| compound | zone-centre TO phonon [THz], measured |
|---|---|
| Ge (Raman frequency, rounded) | 9 |
| KI (Fm-3m, NaCl type) | 2.9 |